Reported measurements

- Nd (complex structure, 4.2 K): magnetic order (measured) antiferromagnetic
- Ni3Al (ordered superlattice): magnetic order (measured) ferromagnetic
- SeCuO3 (orthorhombically distorted perovskite): magnetic order (measured) ferromagnetic
- LaFeO3 (perovskite): magnetic order (measured) antiferromagnetic
- La0.67Sr0.33CoO3 (hexagonal perovskite): magnetic order (measured) ferromagnetic
- HoMo6S8 (below the reentrant transition): magnetic order (measured) ferromagnetic
- La0.825Sr0.175MnO3: magnetic order (measured) ferromagnetic
- Fe0.69Ti0.31: magnetic order (measured) ferromagnetic
- UBi2: magnetic order (measured) antiferromagnetic
- La2CrFeO6 (perovskite): magnetic order (measured) antiferromagnetic
- (Co0.2Cr0.2Fe0.2Mn0.2Ni0.2)3O4 (spinel): magnetic order (measured) ferrimagnetic
- Mn11Si19 (tetragonal, helical): magnetic order (measured) antiferromagnetic